{"formula": "Pb0.865Sn0.135Te (Fm-3m, rock-salt, longitudinal)", "source": "experimental", "hole mass [m_e]": 0.17}
{"formula": "InAs (F-43m, zincblende, heavy holes)", "source": "experimental", "hole mass [m_e]": 0.35}
{"formula": "PbS (rock salt)", "source": "experimental", "hole mass [m_e]": 0.29}
{"formula": "InAs (single effective mass)", "source": "experimental", "hole mass [m_e]": 0.4}
{"formula": "InSb (F-43m, zincblende, heavy holes)", "source": "experimental", "hole mass [m_e]": 0.44}
{"formula": "CuInSe2 (I-42d, chalcopyrite, heavy holes)", "source": "experimental", "hole mass [m_e]": 0.72}
{"formula": "Ge (Fd-3m, diamond, along [111], heavy holes)", "source": "experimental", "hole mass [m_e]": 0.5}
{"formula": "InSb (density-of-states, 300 K)", "source": "experimental", "hole mass [m_e]": 0.44}